When TbZn (Pm-3m, CsCl type, 298 K) is measured, the unit cell is a = 3.576 Å.

When LiFeO2 (LiFeO2 structure) is measured, the unit cell is a = 4.141 Å.

When SmFe2Ga8 (CeFe2Al8 type) is measured, the unit cell is a = 12.29 Å, b = 14.253 Å, c = 4.079 Å.

Researchers measured Sr0.5Ba0.5Nb2O6 (standard reference value) and found that its unit cell is c = 3.952 Å.

Researchers measured ScS (Fm-3m, NaCl type) and found that its unit cell is a = 5.192 Å.

When BaCo2(PO4)2 (R-3, 4.2 K) is measured, the unit cell is a = 4.85 Å, c = 23.1 Å.

When Th (fcc) is measured, the unit cell is a = 5.04 Å.

Researchers measured Mg4Al2(OH)12CO3(H2O)3 (R-3m, hydrotalcite) and found that its unit cell is a = 3.054 Å, c = 22.81 Å.

When Na8Al6Si6O24(SO4)(H2O)3 (vishnevite) is measured, the unit cell is a = 12.7 Å, c = 5.1 Å.

Researchers measured Ca3.2Fe15.5Al1.3O28 (SFCA-I) and found that its unit cell is a = 10.431 Å, b = 11.839 Å, c = 10.61 Å.

When Pu (β, monoclinic, I2/m cell setting, 463 K) is measured, the unit cell is a = 9.284 Å, b = 10.463 Å, c = 7.859 Å.

Researchers measured NH4ClO4 (cubic, high-temperature phase, above 240 C) and found that its unit cell is a = 7.63 Å.